Measured properties

## La0.9Na0.1MnO3
Measured results
Curie temperature: 218 K

## NdPt2
Measured results
Curie temperature: 6.7 K